## InAs (Ge overlayer on f substrate, with Ge, Ge's edge is higher)
Experimental results
size of the valence band offset: 0.33 eV